In the laboratory, BaCl2(H2O)2 (monoclinic, single value) shows a refractive index of 1.646.
According to lab measurements, KVO3 (at 589 nm, middle principal value) has a refractive index of 1.842.
In the laboratory, CaF2 (at 2700 nm) shows a refractive index of 1.42.
According to lab measurements, CdS (film, at 400 nm, evaporated layer) has a refractive index of 2.01.
According to lab measurements, NH4H2PO4 (at 694 nm, in the basal plane, 293 K) has a refractive index of 1.52.
According to lab measurements, Mg3Si2O5(OH)4 (at 589 nm, chrysotile, greatest principal value) has a refractive index of 1.57.
According to lab measurements, Mg(NO3)2(H2O)6 (at 589 nm, greatest principal value) has a refractive index of 1.506.
According to lab measurements, AgCl (infrared window material) has a refractive index of 2.01.
According to lab measurements, Yb0.08Y0.92Al3(BO3)4 (at 589.6 nm, 8 at.% Yb on Y site, along c) has a refractive index of 1.7019.
In the laboratory, TiO2 (P42/mnm, at 589 nm, rutile, mean index, pigment) shows a refractive index of 2.75.
In the laboratory, ZnTe (F-43m, at 10200 nm, zincblende) shows a refractive index of 2.69.
According to lab measurements, CePO4 (at 589 nm, least principal value) has a refractive index of 1.793.